Reported measurements

compound, source, density [g/cm³]
"FeAl2O4 (Fd-3m, spinel)", experimental, 4.34
UAl2 (293 K), experimental, 8.1
"Cr2Sn3Se7 (monoclinic, calculated from X-ray cell)", experimental, 6.05
"Ca3Al6Si12O36(H2O)18 (R-3m, levyne)", experimental, 2.1
"MgCO3(H2O)5 (lansfordite, printed as specific gravity)", experimental, 1.7
"Mo6S8 (R-3, X-ray density from lattice parameters)", experimental, 5.2
"UO2 (uraninite, printed as specific gravity of mineral)", experimental, 11
"U (Cmcm, α (orthorhombic), phase stable from ambient to 667 C)", experimental, 19.04
"Si3N4 (polycrystal, CVD, pore-free, 0.4 wt% C and 0.2 wt% O impurities)", experimental, 3.187
CeS (293 K), experimental, 5.88
"MoB4 (hexagonal, theoretical density from lattice)", experimental, 6.18
Na2HAsO4(H2O)7 (P21/c), experimental, 1.8825
"Ge (solid at melting point, 1210 K)", experimental, 5.26
AgBr (bromargyrite), experimental, 6.474
"CaF2 (Fm-3m, fluorite, specific gravity, natural gem)", experimental, 3.18
IrB1.15 (tetragonal), experimental, 16.73
"AlPd (R-3, rhombohedral, X-ray density, 298 K)", experimental, 7.75
Mn3Zn2O8 (ordered spinel), experimental, 5.06
Re, experimental, 21.232
"Y3Al5O12 (Ia-3d, garnet, Nd-doped laser crystal)", experimental, 4.55
"CdSO4(H2O) (P21/c, X-ray density)", experimental, 3.81
NaCl (300 K), experimental, 2.159
"K3Sb (P63/mmc, hexagonal, Na3As type)", experimental, 2.36
"CuS (P63/mmc, covellite, synthetic material, specific gravity)", experimental, 4.671
"FePO4 (α, trigonal)", experimental, 3.02
USi2 (α), experimental, 8.98
"CuInS2 (I-42d, chalcopyrite)", experimental, 4.71
H3BO3 (293 K), experimental, 1.46
"Ag (polycrystal, tube)", experimental, 10.49
Zn(NO3)2(H2O)6, experimental, 1.94
"MgSb2O6 (P42/mnm, bystromite, natural mineral)", experimental, 5.7
KH2PO4 (tetragonal (-42m)), experimental, 2.338